{"formula": "Er (heat of sublimation at 298 K, 298 K)", "source": "measured", "cohesive energy [kcal/mol]": 74}
{"formula": "CdS (four-coordinate structure)", "source": "measured", "cohesive energy [kcal/mol]": 132}
{"formula": "ZnTe", "source": "measured", "cohesive energy [kcal/mol]": 106}
{"formula": "Ge (standard enthalpy of formation of gaseous atoms)", "source": "measured", "cohesive energy [kcal/mol]": 90}
{"formula": "KBr (298 K)", "source": "measured", "cohesive energy [kcal/mol]": 141}
{"formula": "Li2O (298 K)", "source": "measured", "cohesive energy [kcal/mol]": 279}
{"formula": "Tl (sublimation enthalpy at 25 C, 298 K)", "source": "measured", "cohesive energy [kcal/mol]": 43}
{"formula": "V (heat of sublimation at the melting point)", "source": "measured", "cohesive energy [kcal/mol]": 120}
{"formula": "P (heat of atomization at 25 C, 298 K)", "source": "measured", "cohesive energy [kcal/mol]": 80}
{"formula": "Ar (solid)", "source": "measured", "cohesive energy [kcal/mol]": 1.8}
{"formula": "Sm (enthalpy of sublimation at 298 K, 298 K)", "source": "measured", "cohesive energy [kcal/mol]": 49}
{"formula": "Cs (heat of sublimation to free atoms, 298 K)", "source": "measured", "cohesive energy [kcal/mol]": 19}